Measured properties

- KBr (Fm-3m, NaCl structure): bulk modulus (measured) 14.64 GPa
- Na2Al2Si3O10(H2O)2 (natrolite, isotropic polycrystalline average): bulk modulus (measured) 46.6 GPa
- Cu0.9002Al0.0998: bulk modulus (measured) 131.6 GPa
- BeO (polycrystal average from single-crystal values, 298 K): bulk modulus (measured) 265 GPa
- Sr3AlSb3: bulk modulus (measured) 34.2 GPa
- MgCu2 (adiabatic, from single-crystal elastic constants, 200 K): bulk modulus (measured) 88.8 GPa
- Ge (from single-crystal stiffnesses, 298 K): bulk modulus (measured) 75.2 GPa
- MgAl2O4 (Fd-3m, spinel, adiabatic, 298 K): bulk modulus (measured) 196.7 GPa